compound	unit cell (experimental)
GdCo2B2 (I4/mmm, 298 K)	c = 9.529 Å
Ca5In9Sn6 (P63/mmc, hexagonal)	a = 6.709 Å, c = 26.948 Å
BaCO3 (witherite)	a = 6.39 Å, b = 8.83 Å, c = 5.28 Å
Ba(Mg0.5U0.5)O3 ((NH4)3FeF6 type)	a = 8.381 Å
ZnSnP2	a = 5.651 Å
MgGeO3 (powder, orthorhombic perovskite, quenched high-pressure phase, at 1 bar, 298 K)	a = 4.946 Å, b = 5.1 Å, c = 7.233 Å
CuVO3 (R-3)	a = 12.859 Å, c = 7.186 Å
SrMnO3 (4H)	a = 5.443 Å, c = 9.07 Å
CoMnSb (F-43m, C1_b half-Heusler, 298 K)	a = 5.853 Å
Cd(CN)2 (P-43m)	a = 6.305 Å
BaBr2(H2O)2 (monoclinic)	a = 10.442 Å, b = 7.207 Å, c = 8.384 Å
ZrN (fcc)	a = 4.577 Å
PuTe (Fm-3m, NaCl type)	a = 6.15 Å
(NH4)2BaFe(NO2)6	a = 10.52 Å
(LaS)1.15NbS2 (NbS2 (H) subcell of misfit layer compound)	a = 3.31 Å, b = 5.797 Å, c = 23.043 Å
Ba(Eu0.5Ta0.5)O3 (perovskite)	a = 8.506 Å